AgGaS2 (I-42d, chalcopyrite, 298 K) was studied experimentally, and its band gap equals 2.7 eV. As measured, ZnSnAs2 (F-43m, sphalerite, high-temperature, approximate, 298 K) is found to have a band gap of 0.7 eV. Bi2O3 (cubic, approximate, 300 K) was studied experimentally, and its band gap equals 2.9 eV. InP (direct, reflectivity structure at zone centre, reflectivity) was studied experimentally, and its band gap equals 1.42 eV. As measured, SbSeI is found to have a band gap of 1.61 eV. As measured, CuGaS2 (approximate, p-type) is found to have a band gap of 2.4 eV. SiO2 (P3121, hexagonal, direct) was studied experimentally, and its band gap equals 8.9 eV. Hg0.76Cd0.24Te (n-type, composition approximate, 2 to 10 K) was studied experimentally, and its band gap equals 0.12 eV. CdSe (hexagonal, direct, 0 K) was studied experimentally, and its band gap equals 1.85 eV. TiO2 (P42/mnm, rutile, nominal reported gap) was studied experimentally, and its band gap equals 3.1 eV. ZnS (bulk, approximate value) was studied experimentally, and its band gap equals 3.68 eV. As measured, AgBr (50 K) is found to have a band gap of 2.7 eV. As measured, NiO (film) is found to have a band gap of 3.55 eV. GaAs (direct) was studied experimentally, and its band gap equals 1.35 eV. Si (diamond structure, 0 K) was studied experimentally, and its band gap equals 1.1 eV. Te (hexagonal) was studied experimentally, and its band gap equals 0.34 eV.